Values from experiment

compound	thermal conductivity (measured) [W/(m K)]
Mo (673 K)	109
SiC (α)	84
Sm (R-3m, α-Sm type, 298 K)	13
V (Im-3m, bcc, 973 K)	35
TiO2 (at theoretical density, 873 K)	3.6
B (β, 300 K)	28
C (graphite, artificial graphite, 373 to 663 K)	141
Cu (high-conductivity commercial copper)	390
Ge (Fd-3m, diamond, 200 K)	97
CaCO3 (R-3c, calcite, along c, 273 K)	5.4
Cr1.3Mo6S8 (Chevrel phase, total, 970 K)	3
KAl2(AlSi3O10)(OH)2 (muscovite, perpendicular to cleavage, along c)	0.67
ThO2 (373 K)	10
B (polycrystal, 300 K)	28
Al6Si2O13 (mullite, 773 K)	3
FeSi (293 K)	10
SrTiO3 (undoped, 873 K)	5.6
C (graphite, pyrolytic graphite, in the basal plane, 1000 K)	500
MgO (ceramic, 2% porosity, 800 K)	13
GdVO4 (along a, 201 K)	14
Al2O3 (sapphire, 1000 K)	11
Si3N4 (ceramic, post-sintered reaction-bonded, Y2O3 + MgSiN2 additives, 0.1 wt% Al, 298 K)	74
Fe (1000 K)	33
Bi (100 K)	19
Cu1.98S0.333Se0.333Te0.333 (polycrystal, p-type, spark plasma sintered, 1000 K)	0.57
MgO (cubic, 1478 K)	5.4
Pb (typical value, moderate temperatures)	35
Al (200 K)	237
Mo (400 K)	139
SiO2 (quartz, in the basal plane)	6.2
WC (ceramic, typical value)	120
Cu (fcc, 273 to 373 K)	399